Laboratory data

[measured] PuS (Fm-3m, NaCl type): density = 10.6 g/cm³
[measured] AgCl (given as specific gravity, 293 K): density = 5.56 g/cm³
[measured] Hg (solid, 78.15 K): density = 14.49 g/cm³
[measured] Al2O3 (corundum, specific gravity): density = 4.03 g/cm³
[measured] Se70Ge30 (amorphous, glass): density = 4.277 g/cm³
[measured] Ca10.01(PO4)6.03(OH)0.32(CO3)0.81 (A-type carbonate apatite): density = 3.16 g/cm³
[measured] KMg3AlSi3O10(OH)2 (phlogopite, natural crystal, 298 K): density = 2.8 g/cm³
[measured] PbSO3 (scotlandite, monoclinic, calculated from X-ray cell): density = 6.44 g/cm³
[measured] Bi (293 K): density = 9.807 g/cm³
[measured] EuCdGeS4 (orthorhombic): density = 4.59 g/cm³
[measured] Yb5In2Sb6 (orthorhombic, calculated from X-ray cell): density = 7.89 g/cm³
[measured] Cu2ZnGeS4 (tetragonal, calculated from X-ray cell): density = 4.3561 g/cm³
[measured] BN (E-BN (explosion phase)): density = 2.5 g/cm³
[measured] Li3Bi (Fm-3m, BiF3 type): density = 5.03 g/cm³
[measured] (Al2O3)4(H2O) (akdalaite, measured specific gravity of natural mineral): density = 3.68 g/cm³
[measured] Na0.5K0.5NbO3 (ceramic): density = 4.46 g/cm³